Cr (film, at 301 nm) by measurement -> refractive index 1.5
SiC by measurement -> refractive index 2.7
AlPO4 (at 589 nm, berlinite, hexagonal) by measurement -> refractive index 1.5
H2O (at 589 nm, ice, mean over optical directions) by measurement -> refractive index 1.3
NH4Sm(SeO4)2 (at 589 nm, middle principal value) by measurement -> refractive index 1.7
LiB3O5 (at 1060 nm, greatest principal value, 298 K) by measurement -> refractive index 1.6
BeO (at 120-540 GHz) by measurement -> refractive index 2.7
NiF2 (high-pressure orthorhombic (I)) by measurement -> refractive index 1.6
Ca4Al2O6(ClO3)2(H2O)10 (at 589 nm, hexagonal, along c) by measurement -> refractive index 1.5
Na2CO3(H2O)10 (at 589 nm, natron, least principal value) by measurement -> refractive index 1.4
GdF3 (film, at 400 nm, e-beam evaporated) by measurement -> refractive index 1.6
Pb0.91La0.09(Zr0.65Ti0.35)0.9775O3 (film, at 633 nm, epitaxial sputtered film, nominal target composition 9/65/35) by measurement -> refractive index 2.5